{"formula": "Ba0.86Sr0.14Ti0.9Zr0.1O3 (ceramic, cubic, X-ray density)", "source": "lab-measured", "density [g/cm³]": 5.96}
{"formula": "As2S3", "source": "lab-measured", "density [g/cm³]": 3.46}
{"formula": "SnO2 (tetragonal, 298 K)", "source": "lab-measured", "density [g/cm³]": 6.85}
{"formula": "K3Mn(CN)6 (Pbcn, MDO1 orthorhombic, X-ray density)", "source": "lab-measured", "density [g/cm³]": 1.82}
{"formula": "Si (diamond)", "source": "lab-measured", "density [g/cm³]": 2.33}
{"formula": "GaNH4(SO4)2(H2O)12 (298 K)", "source": "lab-measured", "density [g/cm³]": 1.777}
{"formula": "SrAl2(PO4)2F2 (orthorhombic, calculated from X-ray cell)", "source": "lab-measured", "density [g/cm³]": 3.59}
{"formula": "Se (amorphous)", "source": "lab-measured", "density [g/cm³]": 4.2}
{"formula": "Ca0.9Li0.13Ge1.97 (P63mc, stacking variant of CaSi2 type, X-ray density)", "source": "lab-measured", "density [g/cm³]": 4.25}
{"formula": "UO2(NO3)2(H2O)6 (298 K)", "source": "lab-measured", "density [g/cm³]": 2.81}
{"formula": "KNO3 (orthorhombic, 298 K)", "source": "lab-measured", "density [g/cm³]": 2.11}
{"formula": "Zn3(PO4)2(H2O)4 (P-1, parahopeite)", "source": "lab-measured", "density [g/cm³]": 3.31}
{"formula": "Co (given as specific gravity, 293 K)", "source": "lab-measured", "density [g/cm³]": 8.832}
{"formula": "Cu2FeGeS4 (tetragonal)", "source": "lab-measured", "density [g/cm³]": 4.26}
{"formula": "Ca2Al4Si8O24(H2O)13 (R-3m, chabazite)", "source": "lab-measured", "density [g/cm³]": 2.1}
{"formula": "NH4NO2 (solid, approximate value)", "source": "lab-measured", "density [g/cm³]": 1.48}
{"formula": "Zn (approximate value)", "source": "lab-measured", "density [g/cm³]": 7.1}
{"formula": "UO3(H2O)0.55 (P-1, α, X-ray density)", "source": "lab-measured", "density [g/cm³]": 6.93}
{"formula": "Ni (polycrystal, annealed)", "source": "lab-measured", "density [g/cm³]": 8.7}
{"formula": "Na2B4O7 (described as glassy solid, 298 K)", "source": "lab-measured", "density [g/cm³]": 2.4}
{"formula": "NaBe4SbO7 (swedenborgite)", "source": "lab-measured", "density [g/cm³]": 4.29}
{"formula": "Ga(OH)3 (söhngeite, calculated from X-ray cell)", "source": "lab-measured", "density [g/cm³]": 3.847}
{"formula": "LaH2", "source": "lab-measured", "density [g/cm³]": 5.14}
{"formula": "SiO2 (low quartz (β-quartz in source's naming))", "source": "lab-measured", "density [g/cm³]": 2.65}